Experimental results

formula & method & activation energy of diffusion [eV] \\
\hline
Si (for B) & experiment & 3.4 \\